The valence and conduction bands of TlBiS2 are separated by 0.4 eV.

Cu2Sn3S7 (Eg = 0.93 eV) is a semiconductor.